Measured properties

TbVO3 (Pnma, for V, 4.2 K) by measurement -> ordered moment 1.3 μB
RbNiCl3 (extrapolated to 0 K, for Ni) by measurement -> ordered moment 1.3 μB
La(Fe0.68Al0.32)13 (Fm-3c, NaZn13 type, for Fe) by measurement -> ordered moment 1.4 μB
Pt3Fe (Pm-3m, ordered L12, for Fe) by measurement -> ordered moment 3 μB
PrBa2Cu3O6.65 (Cu2 site, saturation, for Cu) by measurement -> ordered moment 0.7 μB
Fe (for Fe) by measurement -> ordered moment 2.2 μB
La0.6Sr0.4FeO2.804 (powder, quenched from 1500 C, for Fe, 10 K) by measurement -> ordered moment 3.7 μB
Nd2Fe14BH4 (P42/mnm, 8j1 site, for Fe, 300 K) by measurement -> ordered moment 2.9 μB
TbBi (Fm-3m, for Tb, 4.2 K) by measurement -> ordered moment 7.9 μB
ErSb (rock salt, for Er) by measurement -> ordered moment 7 μB
CrSe (only the component perpendicular to c; non-collinear umbrella structure, total moment is larger, for Cr, in the basal plane) by measurement -> ordered moment 2.9 μB
DyCrO4 (I41/a, powder, scheelite, for Dy, in the basal plane, 1.2 K) by measurement -> ordered moment 9.7 μB
YBa2Cu3O6.1 (plane Cu2 site, saturation value, for Cu, in the basal plane) by measurement -> ordered moment 0.55 μB
CuCr2Te4 (Fd-3m, spinel, B site, for Cr, 4.2 K) by measurement -> ordered moment 3.1 μB
MnPt3 (Pm-3m, Cu3Au (L1_2) type, parallel to Mn moment, for Pt, 77 K) by measurement -> ordered moment 0.17 μB
ErBa2Cu3O6.53 (YBa2Cu3O7 type, extrapolated to 0 K, for Er) by measurement -> ordered moment 3.7 μB
BiCoO3 (P4mm, powder, tetragonal perovskite, for Co, 5 K) by measurement -> ordered moment 3.2 μB
Mn (α, site IV2, noncollinear antiferromagnetic state, Freeman-Watson form factor, for Mn) by measurement -> ordered moment 0.66 μB
Cr (approximate value, antiferromagnetic state, for Cr) by measurement -> ordered moment 0.4 μB
Mn2Sb (P4/nmm, Mn(II) site 2c, antiparallel to Mn(I), for Mn, 298 K) by measurement -> ordered moment 2.7 μB
FeGe (C2/m, monoclinic (CoGe type), 2c site, average over incommensurate modulation, for Fe, 20 K) by measurement -> ordered moment 0.8 μB
Y2Fe14B (Fe6 site (16k2), for Fe, 4.2 K) by measurement -> ordered moment 2.2 μB
HoNiO3 (P21/c, perovskite, Ni(2) site, for Ni) by measurement -> ordered moment 0.6 μB
La0.75Ca0.25MnO3 (powder, for Mn, 20 K) by measurement -> ordered moment 3.5 μB
NiFe2O4 (Fd-3m, inverse spinel, for Ni) by measurement -> ordered moment 2.2 μB
Cr (Im-3m, bcc, sinusoidal spin density wave, for Cr) by measurement -> ordered moment 0.57 μB
Co2MnGe (spin moment, for Mn) by measurement -> ordered moment 3.6 μB
Mn0.547Zn0.372Fe2.081O4 (Fd-3m, ceramic, spinel, octahedral B site, for Fe, 295 K) by measurement -> ordered moment 2.6 μB
Nd (P63/mmc, dhcp, hexagonal sites, sinusoidally modulated, for Nd, in the basal plane, 7.5 to 19 K) by measurement -> ordered moment 2.3 μB
Fe3Al (ordered bcc, Fe site with eight Fe neighbours, for Fe) by measurement -> ordered moment 2.1 μB
HoCo2Ge2 (I4/mmm, powder, ThCr2Si2 type, for Ho, along c, 4.2 K) by measurement -> ordered moment 8.1 μB
Mn (Fm-3m, γ, for Mn) by measurement -> ordered moment 2.4 μB